Measured properties

compound, source, resistivity [μΩ cm]
Ce2C3 (293 K), measured, 398